Measured properties

C (Fd-3m, diamond, 45 MHz to 20 GHz) by measurement -> static permittivity 5.7
MnWO4 (P2/c, ceramic, wolframite, at microwave frequency) by measurement -> static permittivity 14.8
Sr0.6Ba0.4Nb2O6 (tungsten bronze, along c) by measurement -> static permittivity 1000
KB5O8(H2O)4 (orthorhombic, clamped, along b) by measurement -> static permittivity 4.6